C (graphite) by measurement -> cohesive energy 7.38 eV per atom